composition	thermal conductivity (experimental) [W/(m K)]
Pb (99.73+% pure, 298 K)	35
Al2O3 (ceramic, 99.5% alumina, 573 K)	19
Fe (873 K)	39
Fe (α, 1000 K)	33
U (873 K)	41
Al2O3 (ceramic, 99.9% alumina, ivory grade, 673 K)	13
Sn (white, 293 K)	66
KNO3 (polycrystal, orthorhombic, 298 K)	2.1
MgAl2O4 (ceramic, spinel, 0% porosity, 673 K)	10
Tl (hcp, 273 K)	47
Y2SiO5 (monoclinic, Nd-doped laser crystal)	4.5
Ag0.809In0.142Cd0.049 (fcc, 298 K)	56
BN (film, hexagonal, suspended, 11 layers, organic surface residue, in the basal plane, 300 K)	360
Al (smoothed by polynomial fit in temperature, 200 K)	236
Fe0.99Pt0.01Si2 (β, n-type, 754 K)	4.6
LiF (76 K)	135
Ti1.025S2 (lattice part, in-plane direction of sample, in the basal plane, 700 K)	1.1
Ag6.5Sb6.5Ge37Te50 (cubic, 750 K)	1.6
Ge (173 K)	105
ZrB2 (ceramic, hot-pressed, density 5.80 g/cm3, 298 K)	64
SnSe (Pnma, undoped, along b, 298 K)	2.3
Nb2S3	7.9
C (polycrystal, graphite, pyrolytic graphite, highly oriented, processed below 2500 C, along c, 978 K)	1.3
Ga (orthorhombic, 293 K)	34